Experimental results

formula	thermal conductivity (experimental) [W/(cm K)]
Mn3O4 (ceramic, fired at 1547 K, bulk density 4.21 g/cm3, not fully dense, 399.7 K)	0.0347
Al2O3 (R-3c, corundum, ruby, lightly Cr-doped, 300 K)	0.42
Ta (900 K)	0.598
Rb (312.04 K)	0.581